{"formula": "Cu1.8Mo6S8 (Chevrel)", "source": "experimental", "superconducting temperature [K]": 10.8}
{"formula": "La(Ba0.5Ca0.5)2Cu3O7 (orthorhombic, oxygen content 7-x)", "source": "experimental", "superconducting temperature [K]": 79}